NaNO2 (body-centered orthorhombic) by measurement -> density 2.2 g/cm³
P3N5 (α) by measurement -> density 2.8 g/cm³
Ca2Cu5Sb(AsO4)4(OH)6Cl(H2O)6 (C2/m, richelsdorfite, calculated from X-ray cell) by measurement -> density 3.3 g/cm³
BaSm2Se4 (Pnma, CaFe2O4 type) by measurement -> density 6 g/cm³
S (α (orthorhombic, S8 rings)) by measurement -> density 2.1 g/cm³
NH4Fe(SO4)2(H2O)12 (298 K) by measurement -> density 1.7 g/cm³
BaNi0.5W0.5O3 (perovskite, from unit-cell volume) by measurement -> density 7.8 g/cm³
NH4Cl (Pm-3m, 298 K) by measurement -> density 1.5 g/cm³
Mg3BN3 (tetragonal, high-pressure phase, calculated from lattice parameters) by measurement -> density 2.8 g/cm³
VN (cubic) by measurement -> density 6.1 g/cm³
Ti2CS (Ti4C2S2 type, theoretical density, 298 K) by measurement -> density 4.6 g/cm³
MgFe2(PO4)2(OH)2(H2O)8 (ushkovite) by measurement -> density 2.4 g/cm³
MgAl2O4 (cubic, theoretical density) by measurement -> density 3.6 g/cm³
MgH2 (TiO2 type) by measurement -> density 1.4 g/cm³
Gd(NO3)3(H2O)6 (triclinic) by measurement -> density 2.3 g/cm³
CaAl3(PO4)2(OH)5(H2O) (crandallite) by measurement -> density 2.8 g/cm³
CaSiO3 (wollastonite, approximate, wollastonite and parawollastonite alike) by measurement -> density 2.9 g/cm³
MnSiO3 (rhodonite, natural mineral, may contain Ca) by measurement -> density 3.6 g/cm³
ThGe (theoretical) by measurement -> density 9.2 g/cm³
Ca2Pb3(AsO4)3Cl (P63/m, hedyphane, specific gravity, natural mineral) by measurement -> density 5.8 g/cm³
Cu (given as specific gravity) by measurement -> density 9 g/cm³
Cr2O3 (corundum) by measurement -> density 5.2 g/cm³
Ca2B5O8(OH)2Cl (Cc, hilgardite, calculated from lattice constants) by measurement -> density 2.7 g/cm³
PCl5 (298 K) by measurement -> density 2.1 g/cm³
PbFe4O7 (plumboferrite) by measurement -> density 6.1 g/cm³
SiO2 (powder, quartz, 99% SiO2 filler) by measurement -> density 2.6 g/cm³
TiB2 (ceramic) by measurement -> density 4.5 g/cm³
Co2Si by measurement -> density 7.5 g/cm³
NaCa2Mn2As3O12 (Ia-3d, manganberzeliite, garnet) by measurement -> density 4.5 g/cm³
CaSiO3 (pseudowollastonite) by measurement -> density 2.9 g/cm³
Mg2SiO4 (forsterite, specific gravity, 298 K) by measurement -> density 3.2 g/cm³
Pu5Rh3 (P4/ncc, Pu5Rh3 type) by measurement -> density 13 g/cm³